MgO (adiabatic modulus) | measured | pressure derivative of the bulk modulus 4.49
GaSb (4-coordinated) | measured | pressure derivative of the bulk modulus 4.8